## NH4Cl(NH3)3 (solid)
Experimental results
melting point: 10.7 °C

## CaAl2
Experimental results
melting point: 1079 °C

## N2H4(HNO3) (monoclinic)
Experimental results
melting point: 70 °C

## TiO (Fm-3m, NaCl type)
Experimental results
melting point: 1750 °C